Measured properties

formula	Poisson's ratio (measured)
Pt (polycrystal, 99.99% pure, annealed)	0.39
AuSn4 (Aea2, bulk specimen)	0.312
Pb	0.411
CaCO3 (R-3c, calcite, Hill average from measured single-crystal stiffnesses, 298 K)	0.316
CaSO4 (Cmcm, anhydrite)	0.28
Al (polycrystal, value given for Al and Al alloys, 298 K)	0.31
Bi (isotropic)	0.33
TlCl	0.33
MgGa2O4 (Fd-3m, spinel, derived from measured stiffnesses, along [100], 295 K)	0.346
Se (amorphous)	0.343
Al2O3 (ceramic, highly dense)	0.23
Sn (isotropic solid, 293 K)	0.33
Ca3Al2(SiO4)3 (grossular)	0.24
Ta4ZrC5 (about 89% dense, 298 K)	0.212
BaF2 (fluorite)	0.31
K0.75Rb0.25Cl (Fm-3m, rock salt, Hill average from single-crystal constants, 300 K)	0.284
SiO2 (beta quartz)	0.194
Ge28Sb12Se60 (amorphous)	0.26
Pt (polycrystal, 99.99% purity, annealed)	0.39
TlBr (Pm-3m, CsCl type, Hill average of single-crystal constants, 298 K)	0.323
Al2O3 (-S12/S11, stress along a, contraction in basal plane, along a, 298 K)	0.3
MgSiO3 (R-3, akimotoite)	0.24
Ag (isotropic)	0.367
SiO2 (amorphous, Type II, flame-fused quartz)	0.17